Measured properties

- Zn3(AsO4)2(H2O)2 (warikahnite, calculated from unit cell): density (lab-measured) 4.29 g/cm³
- ZnO (hexagonal 6mm): density (lab-measured) 5.68 g/cm³
- FeO (298 K): density (lab-measured) 5.7 g/cm³
- CdSnAs2 (chalcopyrite): density (lab-measured) 5.716 g/cm³
- NaNO3: density (lab-measured) 2.24 g/cm³
- ZrBe13 (cubic): density (lab-measured) 2.72 g/cm³
- Al2Si2O5(OH)4 (Cc, dickite, 298 K): density (lab-measured) 2.6 g/cm³
- InSbSe3 (α, orthorhombic): density (lab-measured) 6.16 g/cm³
- BiCuSeO (P4/nmm, ZrCuSiAs type, theoretical density from lattice parameters, 298 K): density (lab-measured) 8.9 g/cm³
- Si3N4 (ceramic, silicon nitride-based ceramic, not gamma phase): density (lab-measured) 3.2 g/cm³
- CaH4(PO4)2(H2O) (specific gravity 60/60 F, 289 K): density (lab-measured) 2.22 g/cm³
- MgCrO4(H2O)5 (P-1): density (lab-measured) 1.954 g/cm³
- YC2 (I4/mmm, tetragonal, CaC2 type): density (lab-measured) 4.58 g/cm³
- Ca3Si6O12(OH)6(H2O)5 (nekoite): density (lab-measured) 2.28 g/cm³
- Ag6HgGeSe6 (γ, orthorhombic, calculated from X-ray cell): density (lab-measured) 7.192 g/cm³
- SiO2 (amorphous, synthetic quartz glass): density (lab-measured) 2.2 g/cm³
- Sr3GaSb3 (monoclinic, from X-ray cell): density (lab-measured) 4.92 g/cm³
- SiO2 (amorphous, fused quartz, over 99.5% SiO2): density (lab-measured) 2.2 g/cm³
- Au (Fm-3m, fcc, 273 K): density (lab-measured) 19.29 g/cm³
- Fe (ingot iron, from specific gravity): density (lab-measured) 7.86 g/cm³
- Na12(Al12Si12O48)(H2O)27 (Linde A, specific gravity, hydrated zeolite): density (lab-measured) 1.99 g/cm³
- CaBr2 (Pnnm): density (lab-measured) 3.354 g/cm³
- Ag2SrSiS4 (tetragonal): density (lab-measured) 4.379 g/cm³
- Fe0.768Mg0.232SO4(H2O)7 (monoclinic, 293.65 K): density (lab-measured) 1.847 g/cm³